Laboratory data

| compound | density [g/cm³], measured |
|---|---|
| Ag8GeS6 (argyrodite, natural mineral, Colquechaca, 0.10% Sn) | 6.235 |
| InN (P63mc, wurtzite) | 6.91 |
| K3Pr(SO4)3 (298 K) | 3.266 |
| Pt0.848Ir0.152 (composition converted from weight percent) | 21.57 |
| Ti4C2S2 (Ti4C2S2 type, hexagonal, theoretical density from lattice constants, 298 K) | 4.644 |
| ZnF2 (tetragonal) | 4.95 |
| Al2SiO5 (kyanite, 298 K) | 3.66 |
| TiO2 (tetragonal, colourless tetragonal form) | 4.26 |
| Tl4SnSe3 (tetragonal, experimental density) | 8.25 |
| Mn(OH)2 (P-3m1, pyrochroite) | 3.258 |
| YB6 (Pm-3m, CaB6 type) | 3.67 |
| CuYPbSe3 (orthorhombic, calculated from lattice parameters) | 6.9279 |
| NaBePO4 (P21/c, beryllonite, given as specific gravity) | 2.8 |
| KMg3AlSi3O9.9(OH)0.16F1.84 (C2/m, fluorophlogopite 1M, from X-ray cell) | 2.875 |
| MgAl7O11.5 (spinel, printed as specific gravity) | 3.61 |
| SnO2 (P42/mnm, cassiterite, natural mineral, specific gravity) | 7 |